Laboratory data

Task: give the experimental result for Sr(Ga0.5Os0.5)O3 (perovskite, (NH4)3FeF6 type).
Answer: unit cell a = 7.82 Å

Task: give the experimental result for TiAg (P4/nmm, γCuTi type (B11), converted to the accepted unit cell).
Answer: unit cell a = 2.9 Å, c = 8.15 Å

Q: What unit cell has been measured for CaFe0.95Ni0.05AsF (P4/nmm, ZrCuSiAs structure)?
A: a = 3.879 Å, c = 8.578 Å.

Task: give the experimental result for SiO2 (low tridymite, monoclinic, 293 K).
Answer: unit cell a = 18.45 Å, b = 4.99 Å, c = 23.83 Å

Q: What unit cell has been measured for BaGa12O19 (P63/mmc, magnetoplumbite)?
A: a = 5.818 Å, c = 23 Å.

Task: give the experimental result for Ca4PtO6 (hexagonal).
Answer: unit cell a = 9.26 Å, c = 11.26 Å

Task: give the experimental result for PuI3 (PuBr3 type).
Answer: unit cell b = 14.03 Å

Q: What unit cell has been measured for V2O5 (orthorhombic)?
A: b = 3.559 Å, c = 4.371 Å.

Q: What unit cell has been measured for Rb0.27MnO2 ([2 x 5] tunnel structure)?
A: a = 14.64 Å, b = 2.886 Å, c = 15.04 Å.

Task: give the experimental result for CaMnO3 (powder, orthorhombic perovskite, 298 K).
Answer: unit cell a = 5.267 Å, b = 5.283 Å, c = 7.458 Å

Q: What unit cell has been measured for Mg2SiO4 (forsterite, 1323 K)?
A: a = 4.795 Å, b = 10.343 Å, c = 6.057 Å.

Q: What unit cell has been measured for Nb0.50Zr0.40Hf0.10 (bcc β solid solution, cold-worked wire, nominal composition)?
A: a = 3.438 Å.

Q: What unit cell has been measured for BaEr2S4 (CaFe2O4 type)?
A: a = 11.99 Å, b = 14.42 Å, c = 3.99 Å.

Q: What unit cell has been measured for MoO3 (orthorhombic)?
A: a = 3.966 Å, b = 13.88 Å, c = 3.703 Å.

Task: give the experimental result for Al0.38Dy3(Si0.85Al0.15)S7 (hexagonal).
Answer: unit cell a = 9.776 Å, c = 5.682 Å

Q: What unit cell has been measured for Na2SO4 (trigonal, high-temperature phase above 241 C)?
A: a = 5.4 Å, c = 7.27 Å.

Task: give the experimental result for NbO2 (I41/a, tetragonal, distorted rutile superstructure).
Answer: unit cell a = 13.71 Å, c = 5.985 Å

Q: What unit cell has been measured for Sm3S4 (I-43d, Th3P4 type, stoichiometric)?
A: a = 8.521 Å.

Task: give the experimental result for La6CoGe2S14 (hexagonal).
Answer: unit cell a = 10.318 Å

Q: What unit cell has been measured for MnWO4?
A: a = 4.835 Å, b = 5.762 Å, c = 4.992 Å.

Q: What unit cell has been measured for LiHo(SO4)2 (P42/mnm, powder, tetragonal)?
A: a = 7.58 Å, c = 5.486 Å.

Q: What unit cell has been measured for Bi2Pt (powder, α, cubic)?
A: a = 6.683 Å.

Task: give the experimental result for C2N2(CH2) (defect wurtzite).
Answer: unit cell a = 7.625 Å, b = 4.49 Å, c = 4.047 Å

Q: What unit cell has been measured for Rh3In5As2 (cubic)?
A: a = 9.165 Å.